{"formula": "Al (Fm-3m, polycrystal, fcc, 298 K)", "source": "measured", "Poisson's ratio": 0.35}
{"formula": "SiO2 (amorphous, fused silica)", "source": "measured", "Poisson's ratio": 0.172}
{"formula": "Ni (polycrystal, constant flux density B)", "source": "measured", "Poisson's ratio": 0.3}
{"formula": "Cu (polycrystal, annealed, commercial purity)", "source": "measured", "Poisson's ratio": 0.34}
{"formula": "Zn (rolled)", "source": "measured", "Poisson's ratio": 0.25}
{"formula": "Hf (97.0 wt% Hf, 2.8 wt% Zr)", "source": "measured", "Poisson's ratio": 0.3}
{"formula": "In (face-centred tetragonal)", "source": "measured", "Poisson's ratio": 0.45}
{"formula": "W (-S12/S11, from single-crystal elastic constants, along [100], 298 K)", "source": "measured", "Poisson's ratio": 0.28}
{"formula": "Y3Al5O12 (Ia-3d, ceramic, garnet, Nd-doped laser ceramic)", "source": "measured", "Poisson's ratio": 0.226}
{"formula": "Be (polycrystal, hot isostatically pressed, grade I-400)", "source": "measured", "Poisson's ratio": 0.1}
{"formula": "Mg (P63/mmc, hcp, 298 K)", "source": "measured", "Poisson's ratio": 0.33}
{"formula": "Cr (quasi-isotropic, 298 K)", "source": "measured", "Poisson's ratio": 0.2134}
{"formula": "SiC (ceramic, hot-pressed, typical value)", "source": "measured", "Poisson's ratio": 0.17}
{"formula": "SiC (ceramic)", "source": "measured", "Poisson's ratio": 0.13}
{"formula": "RbMnF3 (Pm-3m, cubic perovskite, Hill average of measured single-crystal elastic constants, 300 K)", "source": "measured", "Poisson's ratio": 0.284}
{"formula": "Pr (α, dhcp)", "source": "measured", "Poisson's ratio": 0.281}